According to lab measurements, PbTe (Fm-3m, powder, rocksalt, diffraction) has a Debye temperature of 135.2 K.